Reported measurements

## Mg
Experimental results
Debye temperature: 390 K

## Zn (for T near half the Debye temperature, calorimetric)
Experimental results
Debye temperature: 250 K

## TiNi2Sn (Fm-3m, Heusler)
Experimental results
Debye temperature: 290 K

## Li2Pd3B (calorimetric)
Experimental results
Debye temperature: 228 K

## LiBr
Experimental results
Debye temperature: 245 K

## MgO (effective value at T near half the Debye temperature, calorimetric)
Experimental results
Debye temperature: 800 K

## C8K (calorimetric)
Experimental results
Debye temperature: 235 K

## Ba0.6K0.4BiO3 (low-temperature limit, calorimetric)
Experimental results
Debye temperature: 330 K

## Co (from specific heat between 1/3 and 2/3 of theta; very uncertain, magnetic part hard to separate, calorimetric)
Experimental results
Debye temperature: 385 K

## Cs (for T near half the Debye temperature, calorimetric)
Experimental results
Debye temperature: 45 K

## Ba8Ga16Ge30 (powder, diffraction)
Experimental results
Debye temperature: 312 K

## Al70.5Pd21Re8.5 (icosahedral quasicrystal)
Experimental results
Debye temperature: 425 K

## CaMnO3 (from low-temperature T^3 term, 3 to 10 K, calorimetric)
Experimental results
Debye temperature: 490 K

## Cu (fcc, 0 K)
Experimental results
Debye temperature: 342 K

## CaSiO3 (wollastonite, elastic)
Experimental results
Debye temperature: 594 K

## LiCl (Fm-3m, NaCl structure, from elastic constants, zero pressure, elastic)
Experimental results
Debye temperature: 390 K